In the laboratory, LiF (for Li) shows a vacancy migration energy of 0.65 eV.

According to lab measurements, Na2S (Fm-3m, fluorite, cation vacancy, for Na) has a vacancy migration energy of 0.61 eV.

In the laboratory, LiF (anion vacancy, for F) shows a vacancy migration energy of 1 eV.

According to lab measurements, AgBr (from crystals doped with divalent cations, for Ag) has a vacancy migration energy of 0.36 eV.

In the laboratory, Si (high temperature, highly As- and P-doped, for Si) shows a vacancy migration energy of 1.3 eV.

According to lab measurements, KBr (cation vacancy, for K) has a vacancy migration energy of 0.66 eV.

In the laboratory, KCl (anion vacancy, migration enthalpy, for Cl) shows a vacancy migration energy of 0.9 eV.

In the laboratory, Fe61Al39 (Pm-3m, B2, effective migration enthalpy) shows a vacancy migration energy of 1.7 eV.

In the laboratory, Si (2- charge state, n-type) shows a vacancy migration energy of 0.18 eV.

In the laboratory, Mg shows a vacancy migration energy of 0.52 eV.

In the laboratory, KI (for I) shows a vacancy migration energy of 1.3 eV.

In the laboratory, MgO (for Mg) shows a vacancy migration energy of 2.8 eV.

In the laboratory, Sn shows a vacancy migration energy of 0.7 eV.

According to lab measurements, PbCl2 (for Pb, 433 to 583 K) has a vacancy migration energy of 0.6 eV.

In the laboratory, MgO (from anion diffusion, impurity-controlled, for O) shows a vacancy migration energy of 2.6 eV.

In the laboratory, LiF (cation vacancy, anion contribution neglected, for Li) shows a vacancy migration energy of 0.73 eV.